Laboratory data

## Mo0.3Tc0.7 (P42/mnm, D8_b, σ-phase)
Experimental results
superconducting temperature: 12 K